Reported measurements

Experiment gives Nd2O2SO4 (powder, orthorhombic) a unit cell of b = 4.121 Å. Experiments find that PbCO3 (cerussite) has a unit cell of a = 5.179 Å, b = 8.492 Å, c = 6.141 Å. Experiments find that DyMnB4 (YCrB4 type, 298 K) has a unit cell of c = 3.439 Å. Experiments find that Hf5(In0.5Sb0.5)3 (hexagonal) has a unit cell of a = 8.46 Å, c = 5.79 Å.